Q: What effective paramagnetic moment has been measured for Fe0.91Co0.09S (mean per metal atom, Curie-Weiss fit)?
A: 5.2 μB.

Task: give the experimental result for GdAu (Pm-3m, CsCl type, for Gd).
Answer: effective paramagnetic moment 7.92 μB

Task: give the experimental result for Cs3MnCl5 (I4/mcm, Cs3CoCl5 type, fit above 85 K, for Mn).
Answer: effective paramagnetic moment 5.8 μB

Task: give the experimental result for K3FeF6 (for Fe).
Answer: effective paramagnetic moment 5.9 μB

Task: give the experimental result for CrCl2(NH3)2 (for Cr, 90 K).
Answer: effective paramagnetic moment 4.05 μB

Task: give the experimental result for URu2Si2 (I4/mmm, ThCr2Si2 type, Curie-Weiss fit at high temperatures, field 2 T along c, for U, along c).
Answer: effective paramagnetic moment 3.51 μB

Task: give the experimental result for K3NiF6 (cubic, α-K3FeF6 type, for Ni, 90 K).
Answer: effective paramagnetic moment 2.12 μB

Task: give the experimental result for Cr7S8 (for Cr, 600 to 1200 K).
Answer: effective paramagnetic moment 5.04 μB

Q: What effective paramagnetic moment has been measured for Tb (α, for Tb, 275 to 375 K)?
A: 9.7 μB.

Task: give the experimental result for CoF2 (for Co).
Answer: effective paramagnetic moment 4.6 μB

Task: give the experimental result for Co0.4Zn0.6Al2O4 (Fd-3m, spinel, for Co).
Answer: effective paramagnetic moment 3.82 μB

Q: What effective paramagnetic moment has been measured for Ba2NaOsO6 (Fm-3m, double perovskite, for Os)?
A: 0.6 μB.

Q: What effective paramagnetic moment has been measured for Tb (for Tb)?
A: 9.77 μB.

Q: What effective paramagnetic moment has been measured for Y3Co11B4 (for Co)?
A: 2.36 μB.

Q: What effective paramagnetic moment has been measured for ZrCl2 (for Zr, 300 K)?
A: 0.6 μB.

Q: What effective paramagnetic moment has been measured for TiBe2 (for Ti, 35 to 120 K)?
A: 1.64 μB.

Q: What effective paramagnetic moment has been measured for MnS (β, cubic, for Mn)?
A: 5.82 μB.

Q: What effective paramagnetic moment has been measured for VI2 (value at the stated temperature, for V, 288 K)?
A: 3.21 μB.

Task: give the experimental result for PrOs4As12 (skutterudite, per formula unit, Curie-Weiss fit without Pauli term, for Pr, 50 to 300 K).
Answer: effective paramagnetic moment 3.81 μB

Q: What effective paramagnetic moment has been measured for KMnF5 (approximate value, for Mn)?
A: 3.9 μB.

Task: give the experimental result for K3Cr(NCS)6(H2O)4 (for Cr, 300 K).
Answer: effective paramagnetic moment 3.79 μB

Task: give the experimental result for UPdSn (P63mc, GaGeLi type, for U).
Answer: effective paramagnetic moment 3.3 μB

Task: give the experimental result for Fe(SO4)(OH)(H2O)5 (fibroferrite, single-temperature value near room temperature, lowered by antiferromagnetic coupling, for Fe).
Answer: effective paramagnetic moment 3.72 μB

Q: What effective paramagnetic moment has been measured for MnSe (for Mn)?
A: 5.67 μB.

Q: What effective paramagnetic moment has been measured for Tl2NiF4 (room-temperature effective moment, reduced by strong antiferromagnetic interaction, for Ni, 298 K)?
A: 2.03 μB.

Task: give the experimental result for LaTiO3 (powder, CaTiO3 type, orthorhombically distorted, for Ti).
Answer: effective paramagnetic moment 1.3 μB

Task: give the experimental result for DyRhSn (Fe2P type, for Dy).
Answer: effective paramagnetic moment 10.85 μB

Q: What effective paramagnetic moment has been measured for Mn3Zn0.1Co0.9N (Pm-3m, polycrystal, antiperovskite, for Mn)?
A: 3.68 μB.

Q: What effective paramagnetic moment has been measured for Er (apparent moment at ordinary temperatures, for Er)?
A: 9.8 μB.

Q: What effective paramagnetic moment has been measured for Gd2O3 (body-centered cubic, for Gd)?
A: 7.9 μB.

Q: What effective paramagnetic moment has been measured for FePt3 (Pm-3m, Cu3Au type, from staggered susceptibility at antiferromagnetic wave vector, for Fe)?
A: 4 μB.

Task: give the experimental result for MoF4 (for Mo, 298 K).
Answer: effective paramagnetic moment 2.3 μB